compound & method & isomer shift [mm/s] \\
\hline
Fe8(OH)16CO3 (green rust GR1, Fe(II) doublet D2, vs alpha-Fe at ambient, for Fe, 78 K) & experiment & 1.28 \\
Na2MgFeF7 (powder, relative to alpha-Fe at room temperature, for Fe, 298 K) & experiment & 0.43 \\